Ru (close-packed hexagonal) by measurement -> work function 4.52 eV
Mo by measurement -> work function 4.39 eV
Pb (polycrystal) by measurement -> work function 4.16 eV
Cu (approximate) by measurement -> work function 4.34 eV
Rb (average of many determinations) by measurement -> work function 2.16 eV
W (thermionic (Richardson) value) by measurement -> work function 4.5 eV
Pb (polycrystal or average over low-index faces) by measurement -> work function 4.25 eV
Mg (relatively uncertain value) by measurement -> work function 3.66 eV
W ((016) face) by measurement -> work function 4.43 eV
Ni (film, polycrystalline film deposited at 77 K, sintered at 470 K) by measurement -> work function 5.25 eV
K by measurement -> work function 2.26 eV
Ni ((100) face) by measurement -> work function 5.22 eV